Q: What density has been measured for MnS2 (hauerite, 301 K)?
A: 3.5 g/cm³.